It takes around 0.69 eV to lift an electron across the energy gap of CoSbS.

The valence and conduction bands of Y₂GdSbO₇ are separated by around 2.44 eV.

Cs₄CuSb₂Cl₁₂ is a semiconductor with an energy gap of approximately 1.0 eV.

LaSb is metallic, so its energy gap is 0 eV.